Measurements on Cd (in the basal plane, 150 K) yield a thermal conductivity of 108 W/(m K).
Measurements on RbBr (298 K) yield a thermal conductivity of 3.8 W/(m K).